Values from experiment

La (polycrystal, α, 298 K) | measured | resistivity 61.5 μΩ cm
Cu0.7561Au0.2439 (273 K) | measured | resistivity 11.07 μΩ cm
RuO2 (P42/mnm, film, rutile, lowest value obtained in deposited films) | measured | resistivity 56 μΩ cm
Pu (ε, temperature not stated; high-temperature phases above room temperature) | measured | resistivity 123 μΩ cm
Ni (291 K) | measured | resistivity 7.35 μΩ cm
C (graphite, conductivity, intrinsic, approximate, along c, 298 K) | measured | resistivity 5000 μΩ cm
Np (polycrystal, 373.2 K) | measured | resistivity 119.3 μΩ cm
FeCoNiAl0.2Si0.2 (fcc) | measured | resistivity 69.5 μΩ cm
Fe (purified iron, 0.05% impurity, hydrogen annealed) | measured | resistivity 10 μΩ cm
Tl (electrical conductivity, 298 K) | measured | resistivity 17.9 μΩ cm
Po (ideal, residual resistivity subtracted, 273 K) | measured | resistivity 42 μΩ cm
Ni (291 K) | measured | resistivity 7.9 μΩ cm
Al (273 K) | measured | resistivity 2.54 μΩ cm
Cu (bulk) | measured | resistivity 1.725 μΩ cm
Au (at 0.90 of melting temperature) | measured | resistivity 9.9 μΩ cm
Cu (273 K) | measured | resistivity 1.534 μΩ cm